CrSi2 is characterized by a bandgap of 0.35 eV. Take the bandgap of AgCrO2 to be 1.68 eV.